Measured properties

In the laboratory, Si (donor, thermal ionisation energy, for Bi) shows a defect level below the conduction band of 69 meV. According to lab measurements, Ge (donor, ground state 1s(A1), for As) has a defect level below the conduction band of 14 meV.